composition, source, linear thermal expansion coefficient [10⁻⁶/K]
MgO (cubic), lab-measured, 12
GaP (298 K), lab-measured, 5
"C (monolayer, graphene, in the basal plane, 298 K)", lab-measured, -8
"CaWO4 (tetragonal, along a)", lab-measured, 11
"Si3N4 (β, 313 to 1473 K)", lab-measured, 3.4
NaClO3 (430 K), lab-measured, 57
Rb (body-centered cubic), lab-measured, 90
CdS (300 to 343 K), lab-measured, 4.2
"ThO2 (ceramic, mean up to the upper temperature)", lab-measured, 8.6
"Y3Al5O12 (garnet, doped with 1 at% Nd, along [111], 273 to 523 K)", lab-measured, 7.8
CaF2 (Fm-3m), lab-measured, 18
"Fe (polycrystal, technically pure iron, 273 to 373 K)", lab-measured, 12